Q: What size of the conduction band offset has been measured for ZnTe (amorphous Ge on cleaved ZnTe, with Ge)?
A: 0.64 eV.

Q: What size of the conduction band offset has been measured for ZnO ((0001) face, with InN)?
A: 1.85 eV.

Task: give the experimental result for GaN (film, cubic, approximate, from thermionic fit to SIS diode data, with GaAs, GaN's edge is higher).
Answer: size of the conduction band offset 0.9 eV

Q: What size of the conduction band offset has been measured for Al2O3 (film, ALD Al2O3, type I, error 0.6 eV, with Ga2O3, Al2O3's edge is higher)?
A: 2.23 eV.